The valence and conduction bands of NaNbO₃ are separated by about 3.4 eV.

How wide is the band gap in LiBiO₃? It's 1.63 eV.